Experimental results

| compound | superconducting temperature [K], measured |
|---|---|
| Ta5Re24 (I-43m, A12 (chi phase)) | 6.8 |
| Ba2YCu3O6.9 (Pmmm, orthorhombic oxygen-deficient perovskite, approximate, measured on multiphase sample containing this phase) | 94 |
| Bi (film) | 6.1 |
| Ti0.75Tc0.25 (Im-3m, polycrystal, bcc, as-cast) | 2.7 |
| Ti0.91Rh0.04Ag0.05 (polycrystal) | 2 |
| Sr2RuO4 | 1.5 |
| YBa2Cu3O7 (ceramic, zero resistance, oxygen content not stated (Oy)) | 92 |
| BiIn2 (hexagonal (disordered)) | 5.6 |
| Mo (amorphous, approximate) | 8 |
| Nb35Ta35Ti15Zr15 (Im-3m) | 8 |
| Mo0.56C0.44 (Fm-3m, NaCl type) | 13 |
| La1.89Sr0.11CuO4 (90% 18O-substituted) | 24 |
| YBa2Cu3O7 (ceramic, transition width 2-3 K) | 92 |
| HgBa2Ca2Cu3O8 (film, Hg1223, Re-doped, oxygen annealed, on SrTiO3) | 133 |
| HgBa2Ca2Cu3O8 (approximate maximum value) | 133 |
| CoSb (monolayer, FeSe type, monolayer film on SrTiO3 substrate) | 14 |
| GdBa2Cu3O7 | 91 |
| TlSr2Ca0.4Y0.6Cu2O7 (Tl1212) | 80 |
| Cd (hcp) | 0.52 |
| Zr0.67Cu0.33 (amorphous) | 2.3 |
| YBa2Cu3O6.8 (orthorhombic 123, approximate, end of 90 K plateau) | 90 |
| PtV3 | 3.2 |
| K3C60 (face-centered cubic) | 18 |
| LaBa2Cu3O7 (O7+delta, only about 30% Meissner fraction) | 90 |
| La0.7Cu0.3 (amorphous, liquid quenched) | 3.5 |
| CuS2 (Pa-3, pyrite) | 1.5 |
| Y0.6Pr0.4Ba2Cu3O7 | 40 |
| YNi2B2C (tetragonal) | 16 |
| Lu0.75Th0.25Rh4B4 (tetragonal) | 12 |
| Ta5Mo25W15Re35Ru20 (tetragonal) | 6.1 |
| MoC (zero magnetic field) | 8 |
| Be (film, highest value, enhanced by optimised thin-film deposition) | 9.6 |